C (graphite) by measurement -> elastic constant C33 36 GPa
Ti (hexagonal, 873 K) by measurement -> elastic constant C33 159 GPa
SiO2 (α-quartz, adiabatic, constant electric field, 298 K) by measurement -> elastic constant C33 106 GPa
HgIn2Te4 (I-42m, defect stannite, 77 K) by measurement -> elastic constant C33 45 GPa